Experimental results

[measured] ZnS (hexagonal (6mm)): elastic constant C11 = 120.4 GPa
[measured] (Pb0.94Sr0.06)(Ti0.47Zr0.53)O3 (ceramic, poled ceramic, constant field): elastic constant C11 = 139 GPa